Laboratory data

CoS (precipitated solid, 298 K) by measurement -> formation enthalpy -21.4 kcal/mol
Mg(ClO4)2(H2O)6 by measurement -> formation enthalpy -583.2 kcal/mol
Ca(IO3)2(H2O)1 (298 K) by measurement -> formation enthalpy -309.1 kcal/mol
Pb0.2Tl0.8 (solid solution, approximate composition of maximum) by measurement -> formation enthalpy -0.65 kcal/mol
Ni(CNO)2 (cyanate, 298 K) by measurement -> formation enthalpy -54.4 kcal/mol
ZnF2 by measurement -> formation enthalpy -179 kcal/mol
Ca10F2(PO4)6 (fluorapatite) by measurement -> formation enthalpy -3287.4 kcal/mol
NH4H2PO2 (298 K) by measurement -> formation enthalpy -180 kcal/mol